Measured properties

As measured, CaF2 (at 240 nm) is found to have a refractive index of 1.47.

TiSi2 (at 399.9 nm, C54, along a) was studied experimentally, and its refractive index equals 2.054.

MgSe (at 589 nm) was studied experimentally, and its refractive index equals 2.44.

Al6(BO3)5F3 (at 589 nm, jeremejevite, birefringent, single value) was studied experimentally, and its refractive index equals 1.64.